## Si (for vacancy-Sn complex)
Measured results
defect level above the valence band: 0.35 eV

## GaP (F-43m, zincblende, shallow acceptor, P site, for Ge)
Measured results
defect level above the valence band: 0.27 eV

## Ge (substitutional, acceptor, -/2-, Poole-Frenkel corrected, for Cr)
Measured results
defect level above the valence band: 0.095 eV

## Si (for Cu)
Measured results
defect level above the valence band: 0.53 eV

## SiC (3C, acceptor, for B, 300 K)
Measured results
defect level above the valence band: 0.73 eV

## Ga2O3 (C2/m, β, acceptor (0/-), level assumed equal to activation energy, for Mg)
Measured results
defect level above the valence band: 1.1 eV

## Ge (acceptor, first ionization level (E1), for Zn)
Measured results
defect level above the valence band: 0.03 eV

## GaAs (double acceptor, first ionisation level, for Cu)
Measured results
defect level above the valence band: 0.15 eV

## Ge (acceptor (0/-), substitutional, for O)
Measured results
defect level above the valence band: 0.3 eV

## GaN (acceptor, approximate, from broad emission band assuming conduction band to acceptor recombination, for Hg, 2 K)
Measured results
defect level above the valence band: 0.4 eV

## GaAs (acceptor, neutral to singly ionized, substitutional metal site, for Co)
Measured results
defect level above the valence band: 0.16 eV

## InP (acceptor, for Mn)
Measured results
defect level above the valence band: 0.22 eV